Experimental results

compound & method & linear thermal expansion coefficient [10⁻⁶/K] \\
\hline
Te (A8, in the basal plane) & experiment & 27.2 \\
SiC (α, in the basal plane, 600 K) & experiment & 4.2 \\
W (annealed rod) & experiment & 4.45 \\
CdTe (100 K) & experiment & 1.38 \\